{"formula": "Fe2MnSi (Fm-3m, L21)", "source": "lab-measured", "magnetic order": "ferromagnetic"}
{"formula": "Fe0.70Mn0.25Al0.05 (Fm-3m, fcc disordered)", "source": "lab-measured", "magnetic order": "antiferromagnetic"}